NbC (cubic, theoretical density) by measurement -> density 7.8 g/cm³
UAs (face-centred cubic) by measurement -> density 10.77 g/cm³
Fe3O4 (Fd-3m, inverse spinel, bulk) by measurement -> density 5.197 g/cm³
Eu2O3 by measurement -> density 7.3 g/cm³
Ca (Fm-3m, fcc, 293 K) by measurement -> density 1.51 g/cm³
B6.5C (R-3m, B4C type, rhombohedral) by measurement -> density 2.461 g/cm³
SrCa0.5Re0.5O3 (perovskite, from unit-cell volume) by measurement -> density 5.971 g/cm³
Ni0.8707Mn0.1293 (polycrystal, 293 K) by measurement -> density 8.61 g/cm³